Reported measurements

[experimental] W ((116) face): work function = 4.3 eV
[experimental] Co3O4: work function = 6.3 eV
[experimental] GaAs (clean surface): work function = 4.7 eV
[experimental] W ((112) face, Richardson work function, from slope of Richardson plot): work function = 4.8 eV
[experimental] Ga: work function = 4.3 eV
[experimental] TiN (film, ion-plasma coating on steel, glow-discharge cleaned, 298 K): work function = 3.8 eV
[experimental] Yb: work function = 2.7 eV
[experimental] C (monolayer, graphene, approximate): work function = 4.5 eV